Values from experiment

Experiments find that W (printed as electrical conductivity, 293 K) has a resistivity of 5.5 μΩ cm.